Experimental results

| composition | ordered moment [μB], lab-measured |
|---|---|
| ZnFe2O4 (Fd-3m, spinel, extrapolated to 0 K, for Fe) | 4 |
| GdBa2Cu3O7 (for Gd, along c, 0 K) | 7.4 |